- CaSnO3 (GdFeO3-type orthorhombic perovskite, 298 K): unit cell (experimental) a = 5.514 Å, b = 5.663 Å, c = 7.882 Å
- K2NaBi(NO2)6 (J2_1 or related cubic structure): unit cell (experimental) a = 10.9 Å
- (BN)0.33C0.67 (graphite-like, shock-synthesised): unit cell (experimental) c = 6.76 Å
- Ni(OH)2 (hP3): unit cell (experimental) a = 3.13 Å
- U (P42nm, β-U (Ab)): unit cell (experimental) a = 10.759 Å, c = 5.653 Å
- AlOOH (boehmite (γ), orthorhombic, 2D nanosheets): unit cell (experimental) a = 3.7 Å, b = 12.227 Å, c = 2.868 Å
- Ge12Sb2Te15 (cubic, 873 K): unit cell (experimental) a = 6.083 Å
- Ca(Ca0.5Re0.5)O3 (orthorhombic perovskite): unit cell (experimental) a = 5.67 Å, b = 8.05 Å, c = 5.78 Å
- HgAl2S4 (tetragonal, chalcopyrite type): unit cell (experimental) a = 5.477 Å
- NaCaNb2O6F (Fd-3m, pyrochlore): unit cell (experimental) a = 10.37 Å
- Ti1.43S2 (24-layer): unit cell (experimental) a = 3.42 Å, c = 68.8 Å
- Ce2Te5 (Nd2Te5 type): unit cell (experimental) c = 4.42 Å
- Nb (bcc): unit cell (experimental) a = 3.307 Å
- Bi25FeO39 (powder, cubic, secondary phase, calcined at 840 C): unit cell (experimental) a = 10.173 Å
- PbF2 (Fm-3m, CaF2 type (C1), phase stable above 200 C): unit cell (experimental) a = 5.93 Å
- Pb3Er(PO4)3 (I-43d, powder, eulytite): unit cell (experimental) a = 10.301 Å
- CeRh2 (Fd-3m, MgCu2 type, from Rh-rich alloy): unit cell (experimental) a = 7.534 Å
- Al63.6Pd30.2Fe6.2 (Fm-3, γ, 1/0 cubic approximant): unit cell (experimental) a = 15.519 Å
- PuP2O7 (α, cubic): unit cell (experimental) a = 8.562 Å
- NbN (Fm-3m, rock-salt): unit cell (experimental) a = 4.419 Å
- Mg3N2 (cubic): unit cell (experimental) a = 9.97 Å
- WOCl3Br: unit cell (experimental) a = 8.52 Å, c = 3.98 Å
- SiO2 (Fd-3m, β-cristobalite, 573 K): unit cell (experimental) a = 7.126 Å
- Ca(BO2)2: unit cell (experimental) a = 6.215 Å, b = 11.61 Å, c = 4.28 Å